When RbMg0.65Co0.35F3 (6H) is measured, the magnetic order is ferrimagnetic.
Researchers measured Fe2O3 (amorphous, film, sputtered from Fe2O3 target or thermal decomposition) and found that its magnetic order is antiferromagnetic.
Researchers measured Dy (P63/mmc, hcp, below 88 K; helical from 88 to 178.5 K) and found that its magnetic order is ferromagnetic.
When BaNi2(VO4)2 is measured, the magnetic order is antiferromagnetic.